Measurements on CeNa(PO3)4 (type II) yield a monoclinic angle β of 90 °.

By experiment, one obtains for SmP3O9(H2O)5 a monoclinic angle β of 106 °.

By experiment, one obtains for Na5Sn3Tl a monoclinic angle β of 105 °.

By experiment, one obtains for CuP2 (CuP2 type) a monoclinic angle β of 113 °.

By experiment, one obtains for Pb2GeS4 (α, monoclinic) a monoclinic angle β of 114 °.

By experiment, one obtains for RuAsS (arsenopyrite type, 298 K) a monoclinic angle β of 113 °.

Measurements on Na2KMgAl5Si31O72(H2O)18 (ferrierite) yield a monoclinic angle β of 90 °.

By experiment, one obtains for (UO2)(SO4) (β) a monoclinic angle β of 103 °.

By experiment, one obtains for PbAs2S4 (sartorite, pseudocell) a monoclinic angle β of 90 °.

Measurements on Pr(OH)SO4 yield a monoclinic angle β of 111 °.

Measurements on CaCeFe2AlSi3O12(OH) (ferriallanite-(Ce), natural mineral, mixed rare earths) yield a monoclinic angle β of 115 °.

Measurements on RhSbAs (CoSb2 type) yield a monoclinic angle β of 115 °.

Measurements on PdPAs (PdP2 type, 298 K) yield a monoclinic angle β of 126 °.

Measurements on CdBi2S4 (pavonite homologue N=3) yield a monoclinic angle β of 116 °.

Measurements on SiO2 (baddeleyite-type) yield a monoclinic angle β of 100 °.

Measurements on KYbSiS4 (monoclinic) yield a monoclinic angle β of 108 °.

By experiment, one obtains for BiVO4 (powder, monoclinic scheelite, calcined at 700 C, minor tetragonal phase present) a monoclinic angle β of 90 °.

By experiment, one obtains for SiO2 (α-tridymite, monoclinic) a monoclinic angle β of 106 °.

By experiment, one obtains for CoBr2(H2O)2 (298 K) a monoclinic angle β of 98 °.

Measurements on TlMnF4(H2O) (298 K) yield a monoclinic angle β of 104 °.

By experiment, one obtains for Ho2O3 (B-type) a monoclinic angle β of 100 °.

Measurements on Yb5Se7 (Y5S7 type) yield a monoclinic angle β of 105 °.

By experiment, one obtains for K4Na12Si28Zn8O72(H2O)18 (powder, RUB-17 (RSN type)) a monoclinic angle β of 92 °.

By experiment, one obtains for MgClBr(H2O)6 (MgCl2·6H2O type, monoclinic) a monoclinic angle β of 94 °.